W2B5 (incongruent, approximate) | measured | melting point 2370 °C
Nb2O5 (α) | measured | melting point 1490 °C
LiNO3 | measured | melting point 255 °C
K2BeF4 (α) | measured | melting point 800 °C
InCl3 (under pressure, above its listed boiling point) | measured | melting point 586 °C
CoSb3 (Im-3, skutterudite) | measured | melting point 873 °C
Mg2Sn | measured | melting point 783 °C
NaScF4 (incongruent) | measured | melting point 660 °C
Cd (distorted hexagonal) | measured | melting point 321 °C
Be12Cr | measured | melting point 1340 °C
B | measured | melting point 2090 °C
AlI3 | measured | melting point 189 °C
MnSi | measured | melting point 1280 °C
Ta2C (incongruent) | measured | melting point 3330 °C
B2O3 (crystalline material) | measured | melting point 450 °C
PbTe (congruent melting point) | measured | melting point 925 °C
Al6Si2O13 | measured | melting point 1810 °C
CeO2 (approximate) | measured | melting point 2550 °C
Fe2Cl6(H2O)5 (congruent) | measured | melting point 56 °C
UB2 (hexagonal) | measured | melting point 2300 °C
TaB (congruent, approximate) | measured | melting point 3100 °C
RbSrBr3 (congruent) | measured | melting point 558 °C
VOCl3 | measured | melting point -77 °C
HNO3(H2O) (solid) | measured | melting point -38 °C
O2 (solid) | measured | melting point -218 °C
Li2CrO4 | measured | melting point 517 °C
LaBr3 | measured | melting point 772 °C
Mg2Cu3Si | measured | melting point 927 °C
NaH2PO4(H2O)2 | measured | melting point 41 °C
NaNH2 | measured | melting point 206 °C
TaC (face-centred cubic) | measured | melting point 3780 °C
HgS (black) | measured | melting point 820 °C